Laboratory data

formula & method & bond length [Å] \\
\hline
Ni2P4O12 (C2/c, powder, mean M-O distance, second of two six-coordinated cation sites, for Ni-O) & experiment & 2.07 \\
VB2 (AlB2 type, for B-B) & experiment & 1.727 \\
Ca2SiO4 (olivine, shortest, M(1)-O(2), for Ca-O) & experiment & 2.308 \\
CdSe (tetrahedrally coordinated structure, for Cd-Se) & experiment & 2.62 \\
LaMnO3 (Pnma, middle of three in distorted octahedron, for Mn-O) & experiment & 1.9647 \\
LiClO4(H2O)3 (P63mc, average over octahedron, for Li-O) & experiment & 2.133 \\
VP2 (C2/m, As2Nb (Ge2Os) type, shortest, for P-P) & experiment & 2.21 \\
KH2PO4 (I-42d, for K-O) & experiment & 2.82 \\
Te(OH)6((NH4)3P3O9)2 (R-3, for Te-O) & experiment & 1.912 \\
Cu2P2O7 (β, equatorial Cu-O in elongated CuO6 octahedron, for Cu-O) & experiment & 1.97 \\
Be(PO3)2 (III, mean over all PO4 tetrahedra, for P-O) & experiment & 1.52 \\
Mg2PN3 (Cmc21, wurtzite-related, mean of 4 bonds, for P-N) & experiment & 1.75 \\
Cs4(PO2NH)4(H2O)6 (P42/nmc, for P-N) & experiment & 1.676 \\
Ca2PO4Cl (Pbcm, average, Ca on C2 site, for Ca-O) & experiment & 2.46 \\
InAs (zincblende, for In-As) & experiment & 2.62 \\
AmP (Fm-3m, NaCl type (B1), for Am-P) & experiment & 2.855 \\